compound & method & ferroelectric Curie temperature [K] \\
\hline
Ba0.48Sr0.52Ti0.8Ga0.1Ta0.1O3 (ceramic, perovskite, broadened permittivity maximum at 100 kHz, approximate) & experiment & 200 \\
PbTiO3 (perovskite, first-order transition temperature at 1 bar) & experiment & 765 \\
Sr2NaNb5O15 (tungsten bronze) & experiment & 539 \\
LiNbO3 & experiment & 1470 \\